According to lab measurements, Bi (at 546 nm, trigonal) has a reflectance of 67 %. In the laboratory, AgCl (at 33000 nm, residual-ray band) shows a reflectance of 6.9 %. According to lab measurements, Cu3(CO3)2(OH)2 (at 546 nm, azurite, R1, minimum polarised reflectance, in air) has a reflectance of 8.8 %. In the laboratory, MnS (alabandite, in air, visible light, rounded) shows a reflectance of 25 %. According to lab measurements, Rb (at 488.8 nm) has a reflectance of 82 %. According to lab measurements, Fe (at 2000 nm, polished) has a reflectance of 78 %. According to lab measurements, Ta (at 1000 nm, polished, near-normal incidence) has a reflectance of 78 %. In the laboratory, LiF (at 250 nm) shows a reflectance of 3 %. According to lab measurements, Cr (at 413 nm) has a reflectance of 70 %. According to lab measurements, InAs (at 619.9 nm, calculated from measured dielectric constants) has a reflectance of 37 %. According to lab measurements, Pd5Sb2 (at 580 nm, stibiopalladinite, R1 of anisotropic section, minor Cu) has a reflectance of 54 %. In the laboratory, Sb2S3 (at 420 nm, stibnite, maximum) shows a reflectance of 54 %.